compound, source, Curie temperature [K]
Co0.0191Pd0.9809 (mean of Gaussian distribution of Curie temperatures), experimental, 87
Ca2FeReO6 (perovskite), experimental, 522
Fe2VO4 (spinel), experimental, 448
"La0.83Sr0.17MnO3 (approximate, from magnetization at 4000 Oe)", experimental, 275
La0.67Ba0.22Sr0.11Mn0.9Ti0.1O3, experimental, 267
Nd0.67Ba0.33MnO3 (polycrystal), experimental, 150
Ba5.1Ni1.1Cu0.4Ti2.7Fe12.3Mn0.4O31 (18H), experimental, 564
"YFe10CrV (I4/mmm, ThMn12 type)", experimental, 515
"Y3Fe5O12 (Ia-3d, garnet, approximate)", experimental, 560
CoFe2O4 (approximate), experimental, 800
"LaMnSi2 (TbFeSi2 type, Mn sublattice ordering)", experimental, 386
GdPt2 (approximate), experimental, 37
Pd2MnSb (L21), experimental, 247
Fe0.87S, experimental, 593
NdFe11TiN1.5 (tetragonal), experimental, 729
Cr3As2, experimental, 213
"NiFe2O4 (spinel, ferrimagnetic ordering temperature)", experimental, 858
YFe0.7Mn0.15Al0.15O3 (weak ferromagnet (canted antiferromagnet)), experimental, 440
Co2MnAl, experimental, 697
FeRhNi0.0833, experimental, 426
"BaFe18O27 (P63/mmc, W-type)", experimental, 728
Gd (α), experimental, 293
Gd5Pd2, experimental, 335
Al2Mn2O7 (monoclinic), experimental, 35
"Gd58Ni32B10 (amorphous, metallic glass)", experimental, 124
"YCu3Mn4O12 (Im-3, CaCu3Mn4O12 type)", experimental, 394
Tm, experimental, 32
CsMn0.6Ni0.4F3, experimental, 50
BiNiO3 (perovskite), experimental, 290
"Dy0.85Er0.15Al2 (Fd-3m, cubic Laves (MgCu2 type))", experimental, 54
Ni49.6Mn21.9Ga28.5, experimental, 356
"Ce4Pt9Al13 (Pmmn, polycrystal, ferromagnetic or ferrimagnetic, not resolved)", experimental, 0.88